Laboratory data

Measurements on Hf (hexagonal) yield a bulk modulus of 110 GPa. By experiment, one obtains for Cr2O3 (R-3c, eskolaite) a bulk modulus of 238 GPa. Measurements on GaAs (cubic) yield a bulk modulus of 75 GPa. Measurements on ErS yield a bulk modulus of 101.5 GPa. By experiment, one obtains for CaSO4(H2O)2 (gypsum, adiabatic, Voigt-Reuss-Hill average, 298 K) a bulk modulus of 42.5 GPa. Measurements on KCl (Pm-3m, B2, high-pressure phase, extrapolated to zero pressure) yield a bulk modulus of 28.7 GPa. By experiment, one obtains for Pb0.884Cd0.116Te (Fm-3m, rocksalt, 298 K) a bulk modulus of 33.5 GPa. By experiment, one obtains for Lu a bulk modulus of 47.6 GPa. By experiment, one obtains for CaSO4 (anhydrite) a bulk modulus of 56.1 GPa. By experiment, one obtains for Si3N4 (P31c, polycrystal, α) a bulk modulus of 248 GPa. Measurements on Au (cubic, from single-crystal elastic constants, 0 K) yield a bulk modulus of 180.3 GPa. Measurements on ZnS (cubic, from single-crystal elastic constants, 298 K) yield a bulk modulus of 76.7 GPa.